Values from experiment

formula	melting point (experimental) [K]
TiC	3411
NiAl	1955
Cu3GdS3 (monoclinic)	1513
CeSb	2083
Bi2Se3	995
TiSi2	1755
H2 (solid, para-hydrogen)	13.8
In2Se3	1163
CaAl2O4 (approximate)	1870
Ne (Fm-3m, fcc)	24.55
Zn (A3)	692
MgSiO3	1834
V3B4	2882
LiBr	820.2
CdGeAs2 (I-42d, chalcopyrite)	938
Cu2Se (Fm-3m, α)	1398
GeH4 (I)	107.25
RbAu	771
CaMoO4 (tetragonal)	1730
Tc	2440
LiH	960
PuC2	2500
KNiCl3 (incongruent (peritectic), approximate)	931
Cs2O3	775